The band gap of Rb4GeP4Se12 is 2.0 eV.

For Cu2CeSe3, Eg = 0.22 eV.

CuCrSnSe4 has a 0.5 eV band gap.

The band gap in Ba4Ga4SnSe12 amounts to 2.16 eV.